The valence and conduction bands of boron trisulfide (B₂S₃) are separated by 3.7 eV.

Lanthanum molybdenum sulfide is metallic, so its bandgap is 0 eV.